Reported measurements

composition & method & vacancy formation energy [eV] \\
\hline
Ni (monovacancy, for Ni) & experiment & 1.74 \\
Pt (fcc, monovacancy, from analysis of self-diffusion data) & experiment & 1.49 \\
Mg & experiment & 0.81 \\
Si (approximate value) & experiment & 3.6 \\
Ag0.997Sb0.003 (dilute alloy, effective value) & experiment & 1.1 \\
Cs & experiment & 0.28 \\
Au (973 to 1173 K) & experiment & 1.02 \\
Sn (I41/amd, white tin (tetragonal), after very rapid quenching, for Sn) & experiment & 0.51 \\
In & experiment & 0.57 \\
In (monovacancy, trapping model analysis) & experiment & 0.55 \\
C (graphite, experimental estimate) & experiment & 7 \\
In & experiment & 0.54 \\